formula & method & bulk modulus [GPa] \\
\hline
Se (amorphous) & experiment & 9.9 \\
KCl0.618Br0.382 (adiabatic, 373 K) & experiment & 16 \\
Mg2SiO4 (wadsleyite (β)) & experiment & 160 \\
K (Im-3m, bcc, 4.2 K) & experiment & 3.7 \\
BaBiO3 & experiment & 157 \\
PbI2 (P-3m1, CdI2 type, isothermal, Hill average of single-crystal elastic constants, 298 K) & experiment & 15 \\
HfW2O8 (α, 430 K) & experiment & 48 \\
Al2O3 (R-3c, corundum, ruby (Cr-doped), approximate value) & experiment & 254 \\
AgBr (adiabatic, 298 K) & experiment & 41 \\
TiO2 (I41/amd, anatase) & experiment & 183 \\
CaWO4 & experiment & 78 \\
MnO (polycrystal, cubic, polycrystal average from single-crystal data, 293 K) & experiment & 154 \\
Co (P63/mmc, hcp, 298 K) & experiment & 191 \\
LiF & experiment & 62 \\
Hg2Cl2 (tetragonal, adiabatic, Hill average from single-crystal elastic constants, 298 K) & experiment & 21 \\
KBr (adiabatic, 298 K) & experiment & 16 \\